## Ag (at 532 nm)
Experimental results
extinction coefficient: 3.08

## Au (at 488 nm)
Experimental results
extinction coefficient: 1.82

## Si (at 10600 nm, 298 K)
Experimental results
extinction coefficient: 0.00013

## Si (at 413.3 nm)
Experimental results
extinction coefficient: 0.264